{"formula": "BaF2 (at 2300 nm)", "source": "lab-measured", "refractive index": 1.5}